Experiments find that SiC (P63mc, 6H, acceptor, optical ionisation energy, for B) has a defect level above the valence band of 0.73 eV. Experiment gives Si (donor 0/+, substitutional, for Au) a defect level above the valence band of 0.35 eV. Experiments find that ZnS (acceptor, approximate, for Cu) has a defect level above the valence band of 1.2 eV. Experiment gives GaAs (acceptor, neutral to singly ionized (0/-), substitutional Ga site, for Cr) a defect level above the valence band of 0.8 eV. Experiment gives Si (for V) a defect level above the valence band of 0.35 eV. Experiments find that Si (donor, 0/+, substitutional, for Mn) has a defect level above the valence band of 0.34 eV. Experiments find that CoO (acceptor, second ionization, for Co vacancy) has a defect level above the valence band of 0.65 eV. Experiments find that Ge (positive ion state (A+), donor level, for Au) has a defect level above the valence band of 0.05 eV. Experiments find that Ge (acceptor, (-/0) transition, for vacancy-oxygen complex) has a defect level above the valence band of 0.27 eV. Experiment gives Al0.8Ga0.2As (acceptor, for Be) a defect level above the valence band of 0.05 eV. Experiment gives GaAs (double donor, lower of two levels, for As antisite on Ga site) a defect level above the valence band of 0.52 eV. Experiment gives Ge (hole trap, p-type Ge, apparent activation energy, for Ni-H pair) a defect level above the valence band of 0.154 eV. Experiment gives Cd0.9Mn0.1Te (acceptor, from quantum defect fit to absorption spectrum, for As, 80 K) a defect level above the valence band of 0.12 eV. Experiment gives GaP (donor, for V) a defect level above the valence band of 0.2 eV. Experiment gives GaN (P63mc, acceptor, one of several Zn levels, for Zn) a defect level above the valence band of 0.65 eV. Experiment gives Ge (double acceptor, first ionization level, for Ni) a defect level above the valence band of 0.22 eV. Experiments find that Si (acceptor, 0/- level, for Zn) has a defect level above the valence band of 0.31 eV. Experiments find that GaP (acceptor, neutral to singly ionized (0/-), substitutional Ga site, for Cu) has a defect level above the valence band of 0.5 eV. Experiments find that Si (positive charge state, electron-irradiated, for divacancy) has a defect level above the valence band of 0.21 eV. Experiment gives GaAs (F-43m, zincblende, acceptor, for Cd) a defect level above the valence band of 0.0347 eV. Experiments find that Si (hole trap, quenched, for Mn) has a defect level above the valence band of 0.13 eV. Experiment gives Si (double donor, +/++, substitutional, for Pt) a defect level above the valence band of 0.09 eV. Experiments find that Si (ion-implanted, for V) has a defect level above the valence band of 0.4 eV. Experiment gives Al0.76Ga0.24As (deep acceptor on Ga site, optical threshold for hole photoionisation, for Fe) a defect level above the valence band of 0.78 eV. Experiment gives Si (p-type, for FeB pair) a defect level above the valence band of 0.1 eV. Experiment gives Si (donor, substitutional, for Cu) a defect level above the valence band of 0.22 eV. Experiments find that GaN (C on N site, level of the green luminescence (GL) band, for C) has a defect level above the valence band of 0.54 eV. Experiment gives Ge (attributed to donor impurity + two vacancies complex, irradiated, for Sb-divacancy complex) a defect level above the valence band of 0.12 eV. Experiments find that Si (acceptor, for Ni) has a defect level above the valence band of 0.82 eV. Experiments find that Ge (acceptor, for Ag) has a defect level above the valence band of 0.7 eV. Experiments find that GaP (acceptor (-/0), substitutional on cation site, for Co) has a defect level above the valence band of 0.41 eV. Experiment gives ZnO (deep acceptor, N on O site, charge transition level, for N) a defect level above the valence band of 1.45 eV.